The energy gap of NdMo₆S₈ is 0 eV, as it is metallic.

CsNdNb₂O₇ is a wide-gap material. Its energy gap is about 3.64 eV.